Laboratory data

## SmNi2Ge2 (I4/mmm, CeAl2Ga2 type)
Experimental results
unit cell: a = 4.086 Å, c = 9.809 Å

## Y2Fe17N2.5 (P63/mmc, Th2Ni17 type)
Experimental results
unit cell: a = 8.65 Å, c = 8.44 Å

## MnMoO4 (α)
Experimental results
unit cell: c = 7.156 Å

## Hg0.69Ga1.54Se3 (ordered tetragonal, 77 mol% Ga2Se3 in 3HgSe-Ga2Se3)
Experimental results
unit cell: a = 5.701 Å, c = 10.822 Å

## MoS2Eu0.58(NH3)1.3
Experimental results
unit cell: a = 3.2 Å

## YbTe (Fm-3m, rock salt)
Experimental results
unit cell: a = 6.375 Å

## Pd5SnAs (palarstanide (trigonal))
Experimental results
unit cell: a = 7.5 Å, c = 10.34 Å

## NiSe1.15 (orthorhombic superstructure of NiAs type, 293 K)
Experimental results
unit cell: a = 6.293 Å, b = 10.901 Å, c = 15.957 Å

## Zn0.94Ni0.01Co0.05O (P63mc, powder, wurtzite, calcined at 1100 C)
Experimental results
unit cell: c = 5.204 Å

## AgMo6Cl13
Experimental results
unit cell: a = 8.83 Å, b = 9.08 Å, c = 13.9 Å

## Mn3AlC (cubic, fcc metal sublattice with interstitial C)
Experimental results
unit cell: a = 3.87 Å

## Pb6(BO3)2(CrO4)O2
Experimental results
unit cell: a = 6.416 Å, b = 11.635 Å, c = 18.164 Å

## Zr2InC (MAX phase)
Experimental results
unit cell: a = 3.34 Å, c = 14.91 Å

## Ca9NiO(PO4)6 (P63/m, H5_7 type)
Experimental results
unit cell: a = 9.43 Å, c = 6.89 Å

## Na2Mg2Al6Si30O72(H2O)18 (ferrierite (FER))
Experimental results
unit cell: a = 19.2 Å, b = 14.1 Å, c = 7.5 Å

## Ba3Sc2O5Fe2As2 (I4/mmm, 32522 type)
Experimental results
unit cell: a = 4.133 Å, c = 28.355 Å

## Fe (bcc, 520 K)
Experimental results
unit cell: a = 2.87 Å

## InNbO4
Experimental results
unit cell: a = 5.142 Å, b = 5.747 Å, c = 4.818 Å

## FeNb0.2W0.8O4 (powder, wolframite)
Experimental results
unit cell: b = 5.7 Å

## ZrTiO4 (α-PbO2 type)
Experimental results
unit cell: a = 4.785 Å, b = 5.476 Å, c = 5.028 Å

## Cs2GeP4O13 (triclinic, 298 K)
Experimental results
unit cell: a = 4.975 Å, b = 7.85 Å, c = 15.899 Å

## Mg3Gd (Fm-3m, BiF3 type)
Experimental results
unit cell: a = 7.324 Å

## VN (Fm-3m, NaCl type)
Experimental results
unit cell: a = 4.126 Å

## Ca5(SiO4)1.5(SO4)1.5(OH) (hydroxylellestadite, monoclinic, c unique, gamma 119.9 deg)
Experimental results
unit cell: a = 9.522 Å, b = 9.527 Å, c = 6.909 Å

## Ni48Mn39In11Si2 (Pm-3m, polycrystal, B2, ribbon annealed at 1173 K, 298 K)
Experimental results
unit cell: a = 2.987 Å

## Ce3Co11B4 (P6/mmm, Ce3Co11B4 type, 298 K)
Experimental results
unit cell: a = 5.076 Å

## BaSbF5
Experimental results
unit cell: a = 4.676 Å, b = 9.313 Å, c = 11.213 Å

## Fe2B (I4/mcm, CuAl2 type)
Experimental results
unit cell: a = 5.078 Å

## ZrC (ceramic, hot pressed, stoichiometric)
Experimental results
unit cell: a = 4.693 Å

## Fe(PO3)3 (E form, hexagonal)
Experimental results
unit cell: a = 11.11 Å, c = 9.54 Å

## NH4BF4 (barberiite)
Experimental results
unit cell: a = 9.077 Å, b = 5.679 Å, c = 7.279 Å

## MgB4O5(OH)4(H2O)7 (hungchaoite)
Experimental results
unit cell: a = 8.811 Å, b = 10.644 Å, c = 7.888 Å